Table 2. Band gap of some solids
Material	Eg (eV)
CaIn2S4	1.98
K10Zn4Ge4S17	3.34